## Ni0.35Zn0.65Fe2O4 (polycrystal)
Experimental results
Curie temperature: 190 °C

## Co0.9Al0.1 (Fm-3m, α (fcc))
Experimental results
Curie temperature: 800 °C

## Y3Fe5O12 (garnet, commercial microwave ferrite G-113)
Experimental results
Curie temperature: 280 °C

## Ni0.8059Fe0.1694Mo0.0247
Experimental results
Curie temperature: 460 °C

## Fe7S8 (monoclinic pyrrhotite)
Experimental results
Curie temperature: 320 °C

## Fe7Se8
Experimental results
Curie temperature: 170 °C

## MgFe2O4 (polycrystal, sensitive to heat treatment)
Experimental results
Curie temperature: 352 °C

## Fe3O4 (magnetite, inverse spinel)
Experimental results
Curie temperature: 580 °C

## Ba3Cu2Fe24O41 (Z-type hexagonal ferrite)
Experimental results
Curie temperature: 440 °C

## Cu0.5Fe2.5O4
Experimental results
Curie temperature: 390 °C

## Co
Experimental results
Curie temperature: 1122 °C

## Ni (99.9% Ni)
Experimental results
Curie temperature: 358 °C

## SrFe12O19 (approximate, quoted for hexagonal hard ferrites)
Experimental results
Curie temperature: 450 °C

## Fe0.879Si0.121
Experimental results
Curie temperature: 690 °C

## (MnO)35.5(ZnO)15(Fe2O3)49.5 (polycrystal)
Experimental results
Curie temperature: 194.5 °C

## MnBi (normal)
Experimental results
Curie temperature: 360 °C